Task: give the experimental result for NaF (villiaumite, initial density of shock-wave samples).
Answer: density 2.792 g/cm³